Values from experiment

compound, source, electron mobility [cm²/(V s)]
"Si0.9963C0.0037 (film, P-doped, tensile strained, about 5e19 cm-3 interstitial C, Hall, 298 K)", measured, 547
"ZnO (film, 2.6e+20 carriers per cm³, Al-doped (1.2 wt%), DC sputtered)", measured, 57
"CdSe (P63mc, wurtzite)", measured, 650
"GaAs (1.2e+07 carriers per cm³, semi-insulating, unannealed, tail of ingot, Hall, 300 K)", measured, 5430
"SiC (cubic, 300 K)", measured, 980
"Al0.1Ga0.9N (film, 6e+17 carriers per cm³, Si-doped n-type, derived from resistivity and carrier concentration)", measured, 40
"InAs (typical bulk value, 298 K)", measured, 33000
"Mg2Sn (polycrystal, heavily Sb-doped n-type, Hall, 298 K)", measured, 86
"Sn (grey, 298 K)", measured, 2500
"InP (film, 8.8e+13 carriers per cm³, n-type, VPE-grown, 77 K)", measured, 121050
"Si0.5Ge0.5 (approximate, minimum against composition, 298 K)", measured, 170
"GaAs (film, 3.1e+15 carriers per cm³, n-type, N-doped epitaxial layer, NH3 added in growth)", measured, 4600
"Se (α-monoclinic, approximate value, perpendicular to the (101) plane, drift, 294 K)", measured, 2
"Au (Hall mobility, conductivity times Hall constant, Hall)", measured, 33
"AlSb (near-intrinsic impurity level, 300 K)", measured, 200
"Si (low field, 450 K)", measured, 400